Reported measurements

NaAlSi3O8 (at 589 nm, biaxial negative form, middle principal value) | measured | refractive index 1.528
InSb (at 10600 nm, 298 K) | measured | refractive index 3.9
SiO2 (at 589 nm, dodecasil 1H, mean index, guest-free microporous framework) | measured | refractive index 1.386
Li3Rb(OH)4 (at 589 nm, orthorhombic crystals, middle principal value) | measured | refractive index 1.54
PbTeO3 (at 589 nm, plumbotellurite, α, orthorhombic) | measured | refractive index 2.23
SiC (at 589 nm, hexagonal moissanite, along c) | measured | refractive index 2.691
BaTiSi3O9 (at 589 nm, benitoite, least principal value) | measured | refractive index 1.755
CaB2O2(OH)4 (C2/c, at 589 nm, vimsite, least principal value) | measured | refractive index 1.585
TiO2 (I41/amd, at 589 nm, anatase, in the basal plane) | measured | refractive index 2.5
ZnS (F-43m, sphalerite, average between LO phonon and gap (n infinity), 298 K) | measured | refractive index 2.3
S (at 671 nm, orthorhombic, greatest principal value, 293 K) | measured | refractive index 2.2158
Ca2Mn(PO4)2(H2O)2 (P-1, at 589 nm, fairfieldite, middle principal value) | measured | refractive index 1.644
CaMg2Cl6(H2O)12 (at 589 nm, tachyhydrite, in the basal plane, 298 K) | measured | refractive index 1.52
Pr2(SO4)3(H2O)8 (at 589 nm) | measured | refractive index 1.54
CaMgB6O11(H2O)11 (C2/c, at 589 nm, inderborite, middle principal value) | measured | refractive index 1.512
KB5O8(H2O)4 (Aea2, at 589 nm, santite, least principal value) | measured | refractive index 1.422
BeAl2O4 (at 589 nm, chrysoberyl, synthetic alexandrite, Cr-bearing, least principal value) | measured | refractive index 1.746
Ru (at 886 nm, in the basal plane) | measured | refractive index 4.86
HCa2Fe2Si5O15 (at 589 nm, least principal value) | measured | refractive index 1.713
H2O (at 589 nm, ice, 265 K) | measured | refractive index 1.31
LaF3 (at 550 nm) | measured | refractive index 1.6
Ca3(AsO4)2(H2O)10 (at 589 nm, rauenthalite, greatest principal value) | measured | refractive index 1.57
Y2SiO5 (Ce-doped) | measured | refractive index 1.8
KFe(SO4)2 (at 589 nm, least principal value) | measured | refractive index 1.593